palladium diantimonide
Bandgap: 0 eV

SbI3(S8)3
Bandgap: 2.52 eV